Reported measurements

Measurements on Ba0.9Ca0.1Ti0.85Zr0.15O3 (ceramic) yield a static permittivity of 4821.
By experiment, one obtains for BaTiO3 (ceramic, grain size 10 um, 298 K) a static permittivity of 1800.
Measurements on SrBi4Ti4O15 (amorphous, film, at 1 kHz, spin-coated, heated at 300 C, un-annealed) yield a static permittivity of 72.81.
Measurements on Ba0.917Ca0.083TiO3 (ceramic, tetragonal perovskite, poled, clamped (constant strain), parallel to poling axis) yield a static permittivity of 910.
By experiment, one obtains for LiCl a static permittivity of 11.9.
By experiment, one obtains for BN (ceramic, hexagonal, hot-pressed, at 5 GHz, read from curve) a static permittivity of 4.78.
By experiment, one obtains for Al2O3 (film) a static permittivity of 7.
Measurements on NH4H2PO4 (constant strain, along a) yield a static permittivity of 56.
By experiment, one obtains for Ba2La3Ti3NbO15 (ceramic, at microwave frequencies) a static permittivity of 42.8.
By experiment, one obtains for Ba2YTaO6 (ceramic, microwave frequency) a static permittivity of 37.3.
Measurements on BN (F-43m, zincblende, 300 K) yield a static permittivity of 6.8.
By experiment, one obtains for Sr0.75Ba0.25Nb2O6 (tungsten bronze, at 100 MHz, along c, 298 K) a static permittivity of 3000.
By experiment, one obtains for PbS (298 K) a static permittivity of 169.
By experiment, one obtains for NaNO2 (orthorhombic, clamped, along axis 3) a static permittivity of 4.18.
Measurements on SiO2 (α-quartz, in the basal plane) yield a static permittivity of 4.52.
Measurements on SiO2 (amorphous, fused silica, at 1 MHz, 298 K) yield a static permittivity of 3.7.
By experiment, one obtains for ZrO2 (film, wet anodized film) a static permittivity of 22.
Measurements on PbTiO3 (film, approximate, polycrystalline sputtered film on Pt, 298 K) yield a static permittivity of 200.
By experiment, one obtains for BaZr0.35Ti0.65O3 (film, perovskite, zero bias field, polycrystalline PLD film on Pt/Ti/SiO2/Si) a static permittivity of 419.
By experiment, one obtains for CsH3(SeO3)2 (component eps33, at 100 kHz, 273 K) a static permittivity of 12.
Measurements on Y2O3 (film, thick film, sputtered) yield a static permittivity of 17.
By experiment, one obtains for Pb0.6Ca0.4Zr0.6Fe0.2Nb0.2O3 (ceramic, at microwave frequency) a static permittivity of 141.
By experiment, one obtains for MnWO4 (along c) a static permittivity of 16.5.
By experiment, one obtains for (La0.6667TiO3)0.8(LaAlO3)0.2 (ceramic, perovskite, at microwave frequency) a static permittivity of 54.